## Au (at 504.9 nm, 298 K)
Measured results
refractive index: 0.786

## CaMgAl(PO4)2(OH)(H2O)4 (at 589 nm, overite, middle principal value)
Measured results
refractive index: 1.574

## MnO(OH) (at 589 nm, manganite, greatest principal value)
Measured results
refractive index: 2.53

## GaP (in the THz range)
Measured results
refractive index: 3.34